Laboratory data

BaIrO2.96 (9R, distorted BaRuO3 type, monoclinic) by measurement -> unit cell a = 10 Å, b = 5.75 Å, c = 15.18 Å